- KH2PO4 (at 1 kHz, along c, 298 K): static permittivity (experimental) 21.3
- MgF2 (P42/mnm, sellaite, along c): static permittivity (experimental) 4.87
- Bi1.5ZnNb1.5O7 (ceramic, cubic pyrochlore): static permittivity (experimental) 150
- BaTiO3 (single-domain, polar direction, along c, 293 K): static permittivity (experimental) 230
- LiF (100 Hz to 10 MHz, 353 K): static permittivity (experimental) 9.11
- Al2O3 (R-3c, ceramic, α, 99.9% pure, 3.96 g/cm3, at 1 MHz, 298 K): static permittivity (experimental) 9.8
- CdTe (linear extrapolation to 0 K from data above 100 K, 0 K): static permittivity (experimental) 10.31
- ZrO2 (film): static permittivity (experimental) 27
- Al2O3 (at 1 MHz): static permittivity (experimental) 8.5
- LiGaO2 (clamped, along a, 298 K): static permittivity (experimental) 6.8
- Ba2NaNb5O15 (along b): static permittivity (experimental) 247
- LiNbO3 (Z-cut, clamped, along c): static permittivity (experimental) 29
- TiO2 (P42/mnm, rutile, neither constant stress nor constant strain, in the basal plane): static permittivity (experimental) 85
- DyTiNb0.05Ta0.95O6 (ceramic, at 5.7 GHz): static permittivity (experimental) 18.65
- GaAs (low-frequency): static permittivity (experimental) 13.2
- PbZrO3 (ceramic, 623 K): static permittivity (experimental) 840
- Al2O3 (α, in the basal plane): static permittivity (experimental) 9.34
- TlCl (cubic): static permittivity (experimental) 32.7
- AlN (P63mc, wurtzite, constant stress, along c): static permittivity (experimental) 9.3
- KH2PO4 (at 39.6 GHz, along a, 298 K): static permittivity (experimental) 42
- Bi0.5Pb0.5Sm0.025Fe0.475Ti0.5O3 (ceramic, tetragonal perovskite, at 100 kHz, 298 K): static permittivity (experimental) 412.44
- CaCeO3 (298 K): static permittivity (experimental) 21
- ZnO (hexagonal, along c, 298 K): static permittivity (experimental) 9.9
- NaF (Fm-3m, NaCl structure, 298 K): static permittivity (experimental) 5.1
- (PbFe0.5Nb0.5O3)0.63(PbFe0.6667W0.3333O3)0.36(PbMg0.3333Nb0.6667O3)0.01 (ceramic, perovskite, 298 K): static permittivity (experimental) 9610
- Li2Ti0.85(Al0.5Nb0.5)0.15O3 (ceramic, at microwave frequency): static permittivity (experimental) 21.2
- (NH4)2H3IO6 (trigonal, along c, 298 K): static permittivity (experimental) 180
- BaHf0.5Ti0.5O3 (Pm-3m, film, cubic perovskite, approximate, annealed at 700 C): static permittivity (experimental) 90
- Pb0.92La0.08(Zr0.8Ti0.2)0.98O3 (ceramic, fired at 1350 C, after 4 kV/mm DC treatment, 298 K): static permittivity (experimental) 2350
- Si3N4 (ceramic, at MHz, >99% pure): static permittivity (experimental) 9.2
- Pb0.5Ca0.5Fe0.5Ta0.5O3 (ceramic, cubic perovskite, microwave frequency, 3.8% porosity, sintered at 1200 C): static permittivity (experimental) 84
- BaTe4O9 (ceramic, microwave frequency, dense ceramic sintered at 550 C): static permittivity (experimental) 17.5